The bandgap of Ca5Al2Sb6 (0.5 eV) is narrower than that of Y3Al5O12 (6.5 eV). AgAlP2Se6 is a semiconductor. Its bandgap is about 2.42 eV. Au2Al is a metallic conductor, and has no bandgap.